[lab-measured] Mn2O3 (cubic): unit cell = a = 9.429 Å
[lab-measured] Tb2O2Bi (pristine, no excess oxygen): unit cell = c = 13.326 Å
[lab-measured] CaMg2 (P63/mmc, MgZn2 type (C14)): unit cell = a = 6.232 Å, c = 10.12 Å
[lab-measured] Ti2N (P42/mnm, β, TiO2 type): unit cell = a = 4.946 Å, c = 3.03 Å
[lab-measured] ZrTe2 (hexagonal): unit cell = a = 3.952 Å, c = 6.66 Å
[lab-measured] KCaCl3 (chlorocalcite): unit cell = a = 7.551 Å, b = 10.42 Å, c = 7.251 Å
[lab-measured] Ba((UO2)3(SeO3)2O2)(H2O)4 (guilleminite): unit cell = a = 16.762 Å, b = 7.252 Å, c = 7.063 Å
[lab-measured] Ce2Ni7 (P63/mmc, powder, Ce2Ni7 type): unit cell = a = 4.927 Å, c = 24.45 Å
[lab-measured] BaTiO3 (tetragonal perovskite): unit cell = a = 3.991 Å, c = 4.028 Å
[lab-measured] Ca0.8Mg1.2Si2O6 (clinopyroxene (diopside type), 143 K): unit cell = a = 9.728 Å, b = 8.91 Å, c = 5.244 Å
[lab-measured] OsSb2 (loellingite): unit cell = c = 3.21 Å
[lab-measured] Cr5Ge3 (tetragonal): unit cell = a = 9.41 Å, c = 4.78 Å
[lab-measured] VO(PO4)(H2O)2: unit cell = a = 6.202 Å, c = 7.41 Å
[lab-measured] LiF: unit cell = a = 4.017 Å
[lab-measured] Cu2In2O5 (powder, pseudo-orthorhombic indexing, true cell is monoclinic): unit cell = a = 24.62 Å, b = 10.537 Å, c = 3.28 Å
[lab-measured] NiSb2 (marcasite type (C18), Sb-rich, NiSb2+x with x = 0.1-0.2, probably Ni vacancies): unit cell = a = 5.18 Å, b = 6.314 Å, c = 3.838 Å